Values from experiment

When CaSO4(H2O)2 is measured, the elastic constant C22 is 63 GPa.
When Mg0.8Fe0.2SiO3 (orthorhombic) is measured, the elastic constant C22 is 160 GPa.
Researchers measured Al5SiO9.5 (mullite, 298 K) and found that its elastic constant C22 is 245 GPa.
When LiNbO3 is measured, the elastic constant C22 is 204 GPa.
Researchers measured Mg2GeO4 (olivine, 298 K) and found that its elastic constant C22 is 187 GPa.
When U (alpha, 293 K) is measured, the elastic constant C22 is 200 GPa.
When (NH4)2SO4 (orthorhombic, 293 K) is measured, the elastic constant C22 is 30 GPa.
Researchers measured Mg1.8Fe0.2SiO4 (olivine, 298 K) and found that its elastic constant C22 is 196 GPa.
When Al2SiO5 (sillimanite, 298 K) is measured, the elastic constant C22 is 232 GPa.
When LiNbO3 (298 K) is measured, the elastic constant C22 is 203 GPa.
When Al2SiO4F2 (topaz, 298 K) is measured, the elastic constant C22 is 349 GPa.
When Na0.44Ca0.56Al1.56Si2.44O8 (plagioclase, twinned natural crystal, treated as monoclinic) is measured, the elastic constant C22 is 172 GPa.